Laboratory data

compound	thermal conductivity (lab-measured) [W/(m K)]
TiO2 (in the basal plane, 340 K)	7.11
KMg3(Si3Al)O10(OH)2 (phlogopite, perpendicular to cleavage plane, along c)	0.67
Zr (polycrystal, 1000 K)	24
W (1200 K)	112